Laboratory data

compound, source, ordered moment [μB]
Fe1.068Te (for Fe), measured, 2.25
"FeTaO4 (P42/mnm, for Fe, 77 K)", measured, 2.96
"ZnNMn3 (Mn(1,2) sites, noncollinear phase below 140 K, for Mn)", measured, 0.61
"MnSe2 (Pa-3, pyrite, for Mn)", measured, 5
ErFe2Si2 (for Er), measured, 7.4
Pr2CuO4 (for Cu), measured, 0.4
"DyVO4 (for Dy, 1.5 K)", measured, 9.1
"Mn (γ, for Mn)", measured, 2.3
"NpAs (NaCl type, for Np)", measured, 2.5
"ErBa2Cu3O7 (oxygen content 7-δ, δ not stated; moments in a,b-plane, for Er)", measured, 4.8
"BaMnF4 (low-temperature antiferromagnetic phase, moment in ab plane 9 degrees from b, for Mn)", measured, 4.8
"Tb2RhSi3 (AlB2-derived hexagonal, for Tb, 4.2 K)", measured, 7